Reported measurements

[experimental] SrBi4Ti4O15 (ceramic, four-layered Aurivillius, hydrothermal powder, sintered at 1100 C, randomly oriented grains): piezoelectric coefficient d33 = 19 pC/N